Some typical values of the band-gap energy are 3.31 eV for silver sulphite (Ag₂SO₃) and 3.57 eV for Na₆Si₃S₈O.